Values from experiment

Task: give the experimental result for KCl0.923Br0.077 (Fm-3m, rock salt, from room-temperature elastic constants, Hill average, elastic, 298 K).
Answer: Debye temperature 223 K

Q: What Debye temperature has been measured for Mg (fitted to heat capacity near half the Dulong-Petit value, calorimetric)?
A: 318 K.

Q: What Debye temperature has been measured for Pt (high-temperature value, T > theta/5, calorimetric)?
A: 225 K.

Q: What Debye temperature has been measured for PbTe (cation site, from mean-square displacements, diffraction)?
A: 103 K.

Task: give the experimental result for AlSb.
Answer: Debye temperature 292 K

Q: What Debye temperature has been measured for Y (low temperature)?
A: 256 K.

Task: give the experimental result for ZnO (P63mc, zincite, elastic).
Answer: Debye temperature 410 K

Task: give the experimental result for C (Fd-3m, diamond, calorimetric, 0 K).
Answer: Debye temperature 2250 K

Q: What Debye temperature has been measured for MnF2 (P42/mnm, rutile, Hill average of single-crystal constants, elastic, 293 K)?
A: 392 K.

Task: give the experimental result for NdB6.
Answer: Debye temperature 752 K

Task: give the experimental result for Au (from Grüneisen resistance formula, resistivity).
Answer: Debye temperature 190 K

Task: give the experimental result for Hf.
Answer: Debye temperature 261 K

Q: What Debye temperature has been measured for TlBr?
A: 116 K.

Task: give the experimental result for Ge (Fd-3m, diamond, 80 K).
Answer: Debye temperature 353 K

Q: What Debye temperature has been measured for Ta (from specific heat between half and 1.5 times theta, calorimetric)?
A: 245 K.

Q: What Debye temperature has been measured for Ga (fit to specific heat at temperatures near the Debye temperature, calorimetric)?
A: 240 K.

Task: give the experimental result for CaCO3 (elastic).
Answer: Debye temperature 487 K

Task: give the experimental result for Na (Im-3m, bcc, low-temperature limit, calorimetric).
Answer: Debye temperature 153 K

Task: give the experimental result for Al (Debye curve fitted where Cm = half of 3R, calorimetric).
Answer: Debye temperature 394 K

Task: give the experimental result for Ag (from specific heat at moderately high temperatures, calorimetric).
Answer: Debye temperature 220 K

Task: give the experimental result for KCl.
Answer: Debye temperature 235 K

Q: What Debye temperature has been measured for Fe2SiO4 (γ, elastic, 298 K)?
A: 609 K.

Task: give the experimental result for BaSnO3 (cubic, calorimetric).
Answer: Debye temperature 497 K

Task: give the experimental result for Re (from Mössbauer recoil-free fraction, 187Re 134 keV).
Answer: Debye temperature 291 K